Values from experiment

formula	unit cell (experimental)
MgCu1.4Si0.6 (P63/mmc, C36, MgNi2 type)	a = 5 Å, c = 16 Å
CdAl2S4 (Fd-3m, spinel, high-pressure phase made at 4.5 GPa and 400 C)	a = 10.24 Å
NbSe2 (R3m, 3R, phase reported at Nb excess x about 0.11)	a = 3.45 Å, c = 18.88 Å
Si3N4 (P31c, α)	a = 7.753 Å, c = 5.618 Å
Pt (300 K)	a = 3.923 Å
Ca5(SiO4)2(OH)2 (calciochondrodite)	a = 11.4 Å, b = 5.05 Å, c = 9 Å
In2S3 (α, cubic)	a = 5.36 Å
WO3 (monoclinic, 293 K)	a = 7.274 Å, b = 7.501 Å
La4NiS7 (P63, hexagonal)	a = 10.264 Å, c = 5.744 Å
Eu1.85Ce0.15Cu0.99Fe0.01O4 (I4/mmm, polycrystal, T' (tetragonal))	a = 3.907 Å, c = 11.849 Å
YPd3S4 (Pm-3n, powder, NaPt3O4 type)	a = 6.635 Å
TlReO4 (pseudo-scheelite (orthorhombic), below 123 C)	a = 5.623 Å, b = 5.791 Å, c = 13.295 Å
NiFe2O4 (Fd-3m, powder, cubic spinel)	a = 8.35 Å
CeRu4P12 (Im-3, filled skutterudite)	a = 8.038 Å
VS (P63/mmc, NiAs type, 298 K)	a = 3.33 Å, c = 5.82 Å
NpAs (Fm-3m, NaCl type)	a = 5.835 Å
LiCo0.5Ti1.5O4 (spinel, with cation-ordering superstructure)	a = 8.36 Å
PrCo2Ga8 (CeFe2Al8 type)	a = 12.392 Å, b = 14.299 Å, c = 4.055 Å
Sc2Ge2O7 (L3 type, monoclinic)	a = 6.55 Å, b = 8.69 Å, c = 4.9 Å
TmPO4 (I41/amd, xenotime)	a = 6.83 Å, c = 5.98 Å
Sr2CoTiO6 (I4/m, double perovskite)	a = 5.516 Å, c = 7.796 Å
RbMnCl3(H2O)2 (β, triclinic cell)	a = 6.65 Å, b = 7.01 Å, c = 9.03 Å
(Y0.96Tb0.03Eu0.01)2O3 (film, cubic, approximate, [111]-oriented film on quartz)	a = 10.664 Å
HgO2 (β)	a = 6.08 Å, b = 6.01 Å, c = 4.8 Å
WO3 (triclinic, polymorph stable at 233-290 K)	a = 7.3 Å, b = 7.52 Å, c = 7.69 Å
Ba3ZnTa2O9 (ceramic, hexagonal ordered perovskite, sintered 1350 C for 2 h)	c = 7.091 Å
Pd5Te3 (film, rhombohedral)	a = 11.677 Å, c = 11.05 Å
Rb4BiSbBr12 (tetragonal, distorted K2PtCl6 type, 294 K)	a = 7.588 Å, c = 10.883 Å
BaCeO3 (orthorhombic perovskite)	a = 6.25 Å, b = 6.26 Å, c = 8.81 Å
SmBO3 (P63/mmc, hexagonal pseudo-vaterite)	a = 3.862 Å, c = 8.978 Å
HgTi3N (Pm-3m, cubic antiperovskite)	a = 4.162 Å
ErNiAl4 (YNiAl4 type)	a = 4.044 Å, b = 15.08 Å, c = 6.631 Å